| composition | density [g/cm³], experimental |
|---|---|
| InP (F-43m, zincblende, 100 K) | 4.7984 |
| PtS (P42/mmc, cooperite, calculated from X-ray cell) | 10.2 |
| Ru (hex) | 12.2 |
| Nd4Re2O11 (P42/n) | 8.29 |